compound, source, static permittivity
"LiNbO3 (clamped, congruent, 2.5 mol% ZrO2, along a, 298 K)", experimental, 59
"Ba0.7Sr0.3TiO3 (amorphous, film, at 1 kHz, 96 nm pulsed-laser-deposited film)", experimental, 19.5
"Li2MoO4 (ceramic, microwave, conventionally sintered, 95.5% dense)", experimental, 5.5
"Ca(Eu0.5Nb0.5)O3 (ceramic, perovskite, microwave frequency)", experimental, 25
ZnO (along c), experimental, 8.49
((Pb0.94Sr0.06)(Zr0.57Ti0.43)O3)0.9(Pb(Mn0.3333Nb0.6667)O3)0.1 (ceramic), experimental, 501
"KCl (at 10 GHz, 293 K)", experimental, 4.8
"Al2O3 (ceramic, at 1 MHz, 99% alumina ceramic)", experimental, 9.35
"AlN (P63mc, wurtzite, average over directions, 300 K)", experimental, 9.14
Li2SO4(H2O) (tensor component 33), experimental, 6.5
"LiTaO3 (R3c, unclamped, along a)", experimental, 53
"Ba4Sm6.33Li3Ti18O54 (ceramic, at 4.4 GHz)", experimental, 91.3
"Mg3Si2O5(OH)4 (serpentine, natural mineral)", experimental, 11.48
"La6Mg4Ta2W2O24 (ceramic, microwave frequency)", experimental, 25.8
"BaTi5O11 (ceramic, at 10 GHz, hot pressed)", experimental, 41
"PbMoO4 (eps11, along a, 297.5 K)", experimental, 34
"ZrO2 (film, approximate, gate dielectric)", experimental, 25
"CdS (hexagonal, constant stress, in the basal plane, 298 K)", experimental, 9.35
"Al2O3 (approximate value, 298 K)", experimental, 8.8
"SnO2 (from infrared, 10-50 um wavelength, along c, 298 K)", experimental, 9
"SiO2 (amorphous, fused quartz, 100 Hz to 25 GHz, 298 K)", experimental, 3.78
"Ca5Nb2TiO12 (Pnma, ceramic, orthorhombic perovskite, at microwave frequency, sintered at 1550 C)", experimental, 48
"PbZr0.52Ti0.48O3 (film, approximate, at 1 kHz, epitaxial film capacitor on manganite electrode)", experimental, 1500
"Ba2Ti9O20 (ceramic, hot-pressed, approximate, microwave)", experimental, 40.6
Sr(Al0.5Nb0.5)O3 (cubic), experimental, 17.3
"LiNbO3 (unclamped, congruent, undoped, in the basal plane, 298 K)", experimental, 87
"KNbO3 (orthorhombic, unclamped, along axis 2, 298 K)", experimental, 1000
"CaCO3 (R-3c, calcite, in the basal plane, 298 K)", experimental, 8.49
"Ag3AsS3 (proustite, constant stress, in the basal plane)", experimental, 16.5
"KH2PO4 (tetragonal, constant stress, in the basal plane)", experimental, 42
"CsH2AsO4 (unclamped, along c)", experimental, 29
"Zr0.8Sn0.2TiO4 (ceramic, microwave frequency, with 1 wt% ZnO and 0.8 wt% WO3 additives, sintered at 1330 C)", experimental, 38.3